composition, source, static permittivity
"SrTiO3 (at 100 Hz-100 kHz, 298 K)", measured, 306
"KH2PO4 (at 39.6 GHz, along a, 298 K)", measured, 42
"Al2O3 (ceramic, 99 wt% alumina, at 1 MHz)", measured, 9.7
MgO (77 K), measured, 9.7
EuTe (Fm-3m), measured, 6.9
"SrTiO3 (amorphous, film, approximate, as-deposited 50 nm ALD film, Sr-rich (~60 at% Sr), Pt electrodes, at 100 kHz)", measured, 10
"Bi0.70Ba0.30Fe0.65Ti0.325Zn0.025O3 (ceramic, perovskite, doped with 1 mol% MnO2)", measured, 650
"Pb0.4Ca0.6Fe0.5Ta0.5O3 (ceramic, perovskite, microwave frequency, mechanochemical powder sintered at 1050 C)", measured, 62
"BaTiO3 (unclamped, low frequency, along c)", measured, 135
"Pb(Mg0.3333Nb0.6667)0.67Ti0.33O3 (perpendicular to [001] poling axis, constant stress, multidomain, in the basal plane, 298 K)", measured, 1600
"Ta2O5 (approximate value, 298 K)", measured, 25
"Be3Al2Si6O18 (beryl, at about 100 MHz, greenish crystal, along c)", measured, 5.5
"Lu2O3 (film, ALD film)", measured, 12
"InP (at 1 MHz, 298 K)", measured, 12.1
"K0.44Na0.52Li0.04Nb0.84Ta0.10Sb0.06O3 (film, eps33, at 10 or 100 kHz)", measured, 325
"CdSe (component for shear acoustic mode, 300 K)", measured, 9.53